Some typical values of the band gap are 0 eV for Mo0.8Rh0.2 and 3.1 eV for RbMoO3(IO3).